Experiment gives Co (polycrystal, for Fe, 1203 to 1513 K) an activation energy of diffusion of 55.5 kcal/mol. Experiment gives Nb (for Ta, 1373 to 2346 K) an activation energy of diffusion of 99.3 kcal/mol. Experiment gives Mo (for C, 2053 to 2243 K) an activation energy of diffusion of 41 kcal/mol. Experiments find that PbS (S excess, variable composition, p-type, for Pb, 773 to 1073 K) has an activation energy of diffusion of 23 kcal/mol. Experiments find that Cu2O (polycrystal, for Zn, 1173 to 1323 K) has an activation energy of diffusion of 30.9 kcal/mol. Experiments find that NaCl (Fm-3m, halite, for Cl, 773 to 1023 K) has an activation energy of diffusion of 49.22 kcal/mol. Experiments find that Au0.525Cd0.475 (Pm-3m, B2, for Cd, 623 to 873 K) has an activation energy of diffusion of 31 kcal/mol. Experiment gives U0.11Zr0.89 (polycrystal, for U, 1173 to 1338 K) an activation energy of diffusion of 33.9 kcal/mol. Experiments find that NaCl (high temperature, intrinsic region, for Na) has an activation energy of diffusion of 41.5 kcal/mol. Experiments find that W0.75Mo0.25 (for Mo, 2173 to 2773 K) has an activation energy of diffusion of 83 kcal/mol. Experiment gives Ni (for Co, 1173 to 1523 K) an activation energy of diffusion of 68.3 kcal/mol. Experiment gives Fe0.82V0.18 (polycrystal, paramagnetic, for V, 1153 to 1473 K) an activation energy of diffusion of 58.5 kcal/mol. Experiments find that H2O (ice, HF diffusing in pure ice, no small-angle boundaries, for HF, along c, 183 to 268 K) has an activation energy of diffusion of 4.61 kcal/mol. Experiments find that Pu (polycrystal, ε, for Pu, 773 to 885 K) has an activation energy of diffusion of 18.5 kcal/mol. Experiments find that Fe (Fm-3m, polycrystal, γ, for V, 1393 to 1653 K) has an activation energy of diffusion of 69.3 kcal/mol. Experiments find that Sn0.0275Zr0.9725 (polycrystal, for Zr, 1013 to 1100 K) has an activation energy of diffusion of 64 kcal/mol. Experiments find that Ni (for C) has an activation energy of diffusion of 35.7 kcal/mol. Experiments find that Ag (for Ag) has an activation energy of diffusion of 44.9 kcal/mol. Experiments find that SiO2 (amorphous, for D2, 293 to 453 K) has an activation energy of diffusion of 9.2 kcal/mol. Experiment gives Mg2SiO4 (forsterite, self-diffusion, O18 tracer, for O) an activation energy of diffusion of 85 kcal/mol. Experiment gives Au0.64Ni0.36 (polycrystal, for Ni) an activation energy of diffusion of 49.1 kcal/mol. Experiments find that Pr (polycrystal, β, for Ho, 1073 to 1203 K) has an activation energy of diffusion of 26.3 kcal/mol. Experiments find that Ti (α, volume diffusion, cast Ti, for Be) has an activation energy of diffusion of 62.1 kcal/mol. Experiment gives Cu (alloys 0-9.25 at% Zn, for Zn, 914 to 1157 K) an activation energy of diffusion of 42 kcal/mol.